Experimental results

## Si(OCN)4 (cyanate isomer)
Experimental results
melting point: 307.6 K

## H2 (solid, parahydrogen, freezing temperature at 1 atm)
Experimental results
melting point: 13.8 K

## NH3 (solid)
Experimental results
melting point: 195.2 K

## GaTe (monoclinic)
Experimental results
melting point: 1108 K

## CdTe (fcc)
Experimental results
melting point: 1365 K

## HfC
Experimental results
melting point: 4160 K

## EuCl2
Experimental results
melting point: 1125 K

## TiB
Experimental results
melting point: 2477 K